Measured properties

When FeTiO3 (R-3, at 600 nm, ilmenite, maximum) is measured, the reflectance is 20 %.
When NiSb (P63/mmc, at 589 nm, breithauptite, R'e, apparent extraordinary ray, along c) is measured, the reflectance is 43.7 %.
Researchers measured PbSe (at 3875 nm) and found that its reflectance is 44 %.
Researchers measured Au (at 500 nm, polished, near-normal incidence) and found that its reflectance is 41.5 %.
Researchers measured Pt (at 257 nm) and found that its reflectance is 37 %.
Researchers measured Co2CuS4 (at 470 nm, carrollite) and found that its reflectance is 41 %.
Researchers measured As (R-3m, at 700 nm, native arsenic, A7 rhombohedral, R2, higher of two polarised values) and found that its reflectance is 52.8 %.
Researchers measured Pb5Sb4S11 (at 550 nm, boulangerite, monoclinic, polarised parallel to c (Rp), along c) and found that its reflectance is 37.5 %.
When Pd2Sb (Cmc21, at 589 nm, naldrettite, R1, in air) is measured, the reflectance is 55.4 %.
Researchers measured Sb2S3 (at 700 nm, stibnite, minimum) and found that its reflectance is 31 %.
When MnWO4 (P2/c, at 650 nm, hübnerite, lower of two polarisations) is measured, the reflectance is 13.45 %.
When TiO2 (rutile, white light, mean value, natural mineral) is measured, the reflectance is 20.2 %.